Experimental results

[experimental] V (Im-3m, bcc, for V, 1323 to 1823 K): diffusion prefactor D0 = 1.79 cm²/s
[experimental] Si (neutral vacancy component, for Si): diffusion prefactor D0 = 0.015 cm²/s